Values from experiment

- Cu2Se (Fm-3m, C1 (fluorite or antifluorite type)): unit cell (measured) a = 5.749 Å
- CdPd(CN)6 (cubic Prussian blue analog): unit cell (measured) a = 10.91 Å
- Co2MnAl (Fm-3m, L2_1): unit cell (measured) a = 5.749 Å
- Cu2GeSe3 (tetragonal): unit cell (measured) c = 5.487 Å